Values from experiment

- InAs (for Cu, 1200 K): activation energy of diffusion (experimental) 51 kJ/mol
- Ni (for Pt, 1354 to 1481 K): activation energy of diffusion (experimental) 286.8 kJ/mol
- Ti0.976Fe0.024 (for Fe, 1273 to 1573 K): activation energy of diffusion (experimental) 172.5 kJ/mol
- Ag (high-temperature term of two-exponential fit, for Ag, 594 to 1228 K): activation energy of diffusion (experimental) 218 kJ/mol